{"formula": "Ag (mean over range, 273 to 373 K)", "source": "lab-measured", "heat capacity [J/(mol K)]": 25}
{"formula": "B2O3 (298 K)", "source": "lab-measured", "heat capacity [J/(mol K)]": 62}
{"formula": "Mg (hcp, 298 K)", "source": "lab-measured", "heat capacity [J/(mol K)]": 25}
{"formula": "Cu0.581Ni0.419 (constantan, nominal 60Cu-40Ni by weight, 293 K)", "source": "lab-measured", "heat capacity [J/(mol K)]": 25}
{"formula": "Na2SO3 (298 K)", "source": "lab-measured", "heat capacity [J/(mol K)]": 120}
{"formula": "Mg3Sb2 (298 K)", "source": "lab-measured", "heat capacity [J/(mol K)]": 125}
{"formula": "NaCl (300 K)", "source": "lab-measured", "heat capacity [J/(mol K)]": 49}
{"formula": "Pt (mean over 0-100 C, 273 to 373 K)", "source": "lab-measured", "heat capacity [J/(mol K)]": 26}